Experimental results

According to lab measurements, YNi2B2C (77 K) has an elastic constant C13 of 178.1 GPa.
In the laboratory, Hf (P63/mmc, hcp, contains 4.1 mass% Zr, 173 K) shows an elastic constant C13 of 66 GPa.
In the laboratory, Ti (P63/mmc, α (hcp), 298 K) shows an elastic constant C13 of 66 GPa.
In the laboratory, H2O (hexagonal ice) shows an elastic constant C13 of 5.6 GPa.
In the laboratory, Gd shows an elastic constant C13 of 20.7 GPa.
According to lab measurements, Si3N4 (β) has an elastic constant C13 of 120 GPa.
According to lab measurements, CdS (P63mc, wurtzite, adiabatic, 300 K) has an elastic constant C13 of 45.67 GPa.
According to lab measurements, La2CuO4 (orthorhombic, axis 3 normal to Cu-O planes; in-plane axes 1 and 2 not distinguished, 297 K) has an elastic constant C13 of 72.7 GPa.
According to lab measurements, Y (hexagonal, 293 K) has an elastic constant C13 of 21 GPa.
In the laboratory, Na2Al2Si3O10(H2O)2 (natrolite) shows an elastic constant C13 of 29.7 GPa.
In the laboratory, SiO2 (β-quartz, high-temperature phase) shows an elastic constant C13 of 33 GPa.
In the laboratory, KH2AsO4 (tetragonal) shows an elastic constant C13 of 13.6 GPa.
In the laboratory, Sr4KLiNb10O30 (tetragonal, 293 K) shows an elastic constant C13 of 75 GPa.
In the laboratory, ZnO (P63mc, wurtzite) shows an elastic constant C13 of 94 GPa.
According to lab measurements, S (α) has an elastic constant C13 of 3.14 GPa.
In the laboratory, KH2PO4 (tetragonal, 293 K) shows an elastic constant C13 of 12.9 GPa.
According to lab measurements, ZrSiO4 (zircon) has an elastic constant C13 of 149.5 GPa.
In the laboratory, ZrSiO4 (I41/amd, zircon, 298 K) shows an elastic constant C13 of 154.2 GPa.
In the laboratory, In shows an elastic constant C13 of 41.5 GPa.
According to lab measurements, Mg1.84Fe0.16SiO4 (olivine, olivine, 92% forsterite, 298 K) has an elastic constant C13 of 71.6 GPa.
In the laboratory, Nd (hexagonal, 298 K) shows an elastic constant C13 of 16.6 GPa.
According to lab measurements, ZnS (hexagonal) has an elastic constant C13 of 45.5 GPa.
In the laboratory, La3Ga5SiO14 (langasite) shows an elastic constant C13 of 89 GPa.
In the laboratory, Dy shows an elastic constant C13 of 21.8 GPa.
According to lab measurements, Y has an elastic constant C13 of 20 GPa.
According to lab measurements, CaMgSiO4 (monticellite (olivine), 298 K) has an elastic constant C13 of 71 GPa.
According to lab measurements, Zr (P63/mmc, hcp, 673 K) has an elastic constant C13 of 65.9 GPa.
According to lab measurements, Mg (hexagonal, 298 K) has an elastic constant C13 of 21.8 GPa.
According to lab measurements, NH4LiSO4 (II, 305.15 K) has an elastic constant C13 of 26.1 GPa.
In the laboratory, H2O (ice, adiabatic, artificial ice, corrected to -16 C, 257 K) shows an elastic constant C13 of 5.8 GPa.
In the laboratory, Co (298 K) shows an elastic constant C13 of 103 GPa.
According to lab measurements, LiNbO3 (298 K) has an elastic constant C13 of 71 GPa.